formula & method & cohesive energy [kJ/mol] \\
\hline
Dy (enthalpy of formation of the gas at 298 K, 298 K) & experiment & 290.4 \\
Au (enthalpy of atomisation at 298.15 K, 298.15 K) & experiment & 366.1 \\
Na (standard atomisation enthalpy) & experiment & 109 \\
Os (heat of atomisation) & experiment & 791 \\
Ca (standard enthalpy of atomisation, 298 K) & experiment & 179.3 \\
Fe (heat of atomization) & experiment & 416 \\
Re (enthalpy of formation of monatomic gas at 298 K, 298 K) & experiment & 775.7 \\
Ag (sublimation enthalpy to monatomic gas at 298 K, 298 K) & experiment & 284.6 \\